- BaWO4 (tetragonal): standard entropy (measured) 152 J/(mol K)
- Ni3C (298.15 K): standard entropy (measured) 106 J/(mol K)
- SrSO4 (298 K): standard entropy (measured) 117 J/(mol K)
- CaSe (298 K): standard entropy (measured) 67 J/(mol K)
- MgSiO3 (Mg-perovskite, 298 K): standard entropy (measured) 59 J/(mol K)
- ZrSiO4 (zircon, 298 K): standard entropy (measured) 84 J/(mol K)
- Na (298 K): standard entropy (measured) 51 J/(mol K)
- AlSb (F-43m, zincblende, 298.15 K): standard entropy (measured) 65 J/(mol K)
- Mg3N2: standard entropy (measured) 94 J/(mol K)
- P (white (P4), 298.15 K): standard entropy (measured) 41 J/(mol K)
- GeS2 (298.15 K): standard entropy (measured) 87 J/(mol K)
- MoS2 (298 K): standard entropy (measured) 63 J/(mol K)